Pb2TiOF(SeO3)2Cl (monoclinic) by measurement -> band gap 3.34 eV
Ga0.25In0.75As0.5P0.5 by measurement -> band gap 0.95 eV
CdSe (hexagonal) by measurement -> band gap 1.75 eV
ZnSe by measurement -> band gap 2.87 eV
TiO2 (amorphous, film) by measurement -> band gap 3.5 eV
HfO2 (film, lower of two thresholds, film likely of mixed phases, photoconductivity threshold, 298 K) by measurement -> band gap 5.6 eV
Si (amorphous, film, mobility gap of hydrogenated a-Si:H, sum of electron and hole barriers, internal photoemission) by measurement -> band gap 1.72 eV
Mg3Sb2 (P-3m1, hexagonal) by measurement -> band gap 0.82 eV
Fe2O3 (α, corundum type) by measurement -> band gap 1.9 eV
CuGaSe2 (I-42d, film, chalcopyrite, direct, stoichiometric and Cu-rich films on glass, optical measurements) by measurement -> band gap 1.66 eV
CdTe (low temperature, exciton energy plus binding energy, exciton spectroscopy) by measurement -> band gap 1.61 eV
CuGaSe2 (free exciton energy plus binding energy, photoluminescence, 4.2 K) by measurement -> band gap 1.73 eV